[experimental] Na3UO4: formation enthalpy = -483.6 kcal/mol
[experimental] VN (Fm-3m, NaCl type, 298 K): formation enthalpy = -51.9 kcal/mol
[experimental] AgBr (298.15 K): formation enthalpy = -23.78 kcal/mol
[experimental] CaCO3 (Pnma, aragonite, 298 K): formation enthalpy = -288.4 kcal/mol
[experimental] Ce3S4 (298 K): formation enthalpy = -397 kcal/mol
[experimental] TaCl5 (298 K): formation enthalpy = -205.2 kcal/mol
[experimental] HoH2 (from dissociation pressures): formation enthalpy = -54 kcal/mol
[experimental] AlBr3 (monoclinic, AlCl3 type, 298 K): formation enthalpy = -125.8 kcal/mol